For Mg3N2, the energy gap is around 2.8 eV. Si3N4 has an energy gap of about 5.05 eV.